Table 9. Band-gap energy of some solids
Material	Eg (eV)
RbCuTeS3	1.95
LiLa3GeS7	3.02
CuGa3S5	2.4
CdIn2Se2S2	1.95